Reported measurements

[lab-measured] PbO2 (P42/mnm, rutile, 298 K): heat capacity = 64.4 J/(mol K)
[lab-measured] KIO3 (298 K): heat capacity = 106 J/(mol K)
[lab-measured] PbS (Fm-3m, B1, 298.15 K): heat capacity = 49.43 J/(mol K)
[lab-measured] Rb2U4O11 (extrapolated from fit to higher-temperature enthalpy increments, 298.15 K): heat capacity = 365.6 J/(mol K)
[lab-measured] SrBr2 (298.15 K): heat capacity = 76.5 J/(mol K)
[lab-measured] C (diamond, type IIa): heat capacity = 6.33 J/(mol K)
[lab-measured] Au (moderate temperatures, up to 400 F): heat capacity = 25 J/(mol K)
[lab-measured] Mg2SiO4 (Fd-3m, spinel, 300 K): heat capacity = 107.7 J/(mol K)
[lab-measured] Sb (sIII, 298.15 K): heat capacity = 25.2 J/(mol K)
[lab-measured] Co (293 K): heat capacity = 24.5 J/(mol K)
[lab-measured] As (mean over 0 to 100 C, 273 to 373 K): heat capacity = 26.2 J/(mol K)
[lab-measured] Zr (273 to 373 K): heat capacity = 25.5 J/(mol K)
[lab-measured] Cu0.7Zn0.3 (273 K): heat capacity = 24.7 J/(mol K)
[lab-measured] U0.8Pu0.2O2 (298 K): heat capacity = 65.1 J/(mol K)
[lab-measured] Re (300.01 K): heat capacity = 25.73 J/(mol K)
[lab-measured] Ir (300 K): heat capacity = 25.4 J/(mol K)
[lab-measured] Ca5Si6O17(H2O)5.5 (298 K): heat capacity = 698.6 J/(mol K)
[lab-measured] MgCl2 (298 K): heat capacity = 77.1 J/(mol K)
[lab-measured] CdI2 (α, hexagonal): heat capacity = 80 J/(mol K)
[lab-measured] I2 (298 K): heat capacity = 55 J/(mol K)
[lab-measured] Li2B4O7 (298.15 K): heat capacity = 182.29 J/(mol K)
[lab-measured] CeO2 (ceramic, 300 K): heat capacity = 63.6 J/(mol K)
[lab-measured] CaO (Fm-3m, lime, 298 K): heat capacity = 42.05 J/(mol K)
[lab-measured] Ce2O3 (P-3m1, D5_2 type, trigonal, 298 K): heat capacity = 117.5 J/(mol K)